## CuCl (at 546 nm, cubic (-43m))
Experimental results
refractive index: 1.99

## KMgCl3(H2O)6 (at 589 nm, carnallite, least principal value)
Experimental results
refractive index: 1.467

## MoS2 (molybdenite, in the basal plane)
Experimental results
refractive index: 4.336

## C (Fd-3m, diamond, representative rounded value)
Experimental results
refractive index: 2.4

## Na2SO4(H2O)10 (at 589 nm, mirabilite, least principal value)
Experimental results
refractive index: 1.393

## Cu(ClO4)2(H2O)6 (at 589 nm, greatest principal value)
Experimental results
refractive index: 1.522

## Be2(PO4)(OH)(H2O)4 (at 589 nm, moraesite, middle principal value)
Experimental results
refractive index: 1.482

## InP (long-wavelength electronic limit)
Experimental results
refractive index: 3.1

## NaH2AsO4(H2O) (single listed value)
Experimental results
refractive index: 1.5535

## CdHg(SCN)4 (at 1060 nm, along c, 300 K)
Experimental results
refractive index: 1.728

## As2S3 (amorphous, at 800 nm)
Experimental results
refractive index: 2.521

## NaAl3(PO4)2(OH)4(H2O)2 (at 589 nm, wardite, least principal value)
Experimental results
refractive index: 1.59

## CdTe (film, within transparency range)
Experimental results
refractive index: 2.69

## NaCaAlSi2O7 (at 589 nm, sodium melilite, in the basal plane)
Experimental results
refractive index: 1.58

## NaAlSi3O8 (at 589 nm, low albite, middle principal value)
Experimental results
refractive index: 1.5326

## Al(OH)3 (at 589 nm, IV, possibly amorphous)
Experimental results
refractive index: 1.55

## ZnSO4 (Pnma, at 589 nm, orthorhombic, least principal value)
Experimental results
refractive index: 1.658

## InP (infrared, 300 K)
Experimental results
refractive index: 3.1

## CuI (F-43m, at 5300 nm, zincblende)
Experimental results
refractive index: 2.178

## Cs6Te(MoO4)6(H2O)7 (at 589 nm, middle principal value)
Experimental results
refractive index: 1.734

## PbSO4 (at 589 nm, anglesite, middle principal value, 293 K)
Experimental results
refractive index: 1.8823

## RbH2AsO4 (at 300 nm, in the basal plane)
Experimental results
refractive index: 1.6183

## YAlO3 (Pnma, undoped, middle principal value, 300 K)
Experimental results
refractive index: 1.943

## Y3Al5O12 (visible)
Experimental results
refractive index: 1.825

## HgS (at 620 nm, α, along c, 298 K)
Experimental results
refractive index: 3.256

## Al2O3 (at 1000 nm, in the basal plane)
Experimental results
refractive index: 1.77

## (PbMg0.3333Nb0.6667O3)0.65(PbTiO3)0.35 (at 633 nm, along c, 353 K)
Experimental results
refractive index: 2.602

## Pb5(AsO4)3Cl (at 589 nm, mimetite, along c)
Experimental results
refractive index: 2.12

## RbF (at 589 nm, cubic)
Experimental results
refractive index: 1.397

## CdTe (8-12 um infrared band)
Experimental results
refractive index: 2.68

## ZrO2 (film, at 550 nm, deposited on substrate at 30 C)
Experimental results
refractive index: 1.97

## AgBr (at 671 nm, 299 K)
Experimental results
refractive index: 2.2318